Laboratory data

| composition | formation enthalpy [kJ/mol], lab-measured |
|---|---|
| PbO (P4/nmm, litharge, 298.15 K) | -219 |
| TeCl4 (298.15 K) | -320.8 |
| Al4C3 (298 K) | -209 |
| CaMgSi2O6 (clinodiopside, 298 K) | -3202 |
| As2O3 (monoclinic, 298 K) | -639.7 |
| SiO2 (γ-tridymite, 298 K) | -905.54 |
| CaCO3 (marble (calcite), 298 K) | -1207 |
| Li3B5O8(OH)2 (I) | -4724.1 |
| LiHF2 (298 K) | -945.3 |
| MgI2 (P-3m1, 298 K) | -366.94 |
| B2O3 (298 K) | -1263.6 |
| BN (298 K) | -250.5 |
| KI (Fm-3m, NaCl type, 298 K) | -327.6 |
| AgSnSe2 (298 K) | -124.9 |
| NaAl2AlSi3O10(OH)2 (paragonite, 298 K) | -5951 |
| Mn3Si | -123.8 |